- Cu2Pb2(SeO4)(SeO3)(OH)4 (schmiederite, monoclinic): unit cell (experimental) b = 5.712 Å
- Ag2CO3 (monoclinic): unit cell (experimental) a = 4.84 Å, b = 9.54 Å, c = 3.237 Å
- CuInSe2 (F-43m, zincblende, high-temperature phase): unit cell (experimental) a = 5.8 Å
- CdY4S7 (monoclinic): unit cell (experimental) b = 3.81 Å
- Ti0.506Al0.494N (film, fcc, sputtered film, N content assumed stoichiometric): unit cell (experimental) a = 4.16 Å
- Cu4PbBiFeS6 (miharaite): unit cell (experimental) a = 10.835 Å
- CuCr1.2S4Sn0.8 (Fd-3m, spinel): unit cell (experimental) a = 10.125 Å
- Cs2NaVCl6 (cubic): unit cell (experimental) a = 10.35 Å
- CdO (film, nanocrystalline, sprayed from 0.05 M solution): unit cell (experimental) a = 4.695 Å
- K5B19O31 (295 K): unit cell (experimental) a = 17.888 Å, b = 11.479 Å, c = 12.973 Å
- NdB6 (polycrystal): unit cell (experimental) a = 4.126 Å
- CrB (orthorhombic (ξ)): unit cell (experimental) b = 7.858 Å
- BaMoO4 (I41/a, scheelite): unit cell (experimental) a = 5.56 Å, c = 12.76 Å
- La14V6CuO36.5 (173 K): unit cell (experimental) a = 9.738 Å, b = 9.917 Å, c = 10.368 Å
- La1.9Sr0.1CuO4 (powder): unit cell (experimental) a = 3.777 Å, c = 13.202 Å
- KTaWO6(H2O) (Fd-3m, pyrochlore type): unit cell (experimental) a = 10.48 Å